[experimental] Mg14Nd2Y (β, precipitate in aged Mg alloy): unit cell = a = 22.3 Å